compound	cohesive energy (measured) [kJ/mol]
In (atomization enthalpy at 25 C, 298 K)	243.3
Si (Fd-3m, diamond, atomisation enthalpy at 298 K, 298 K)	439.7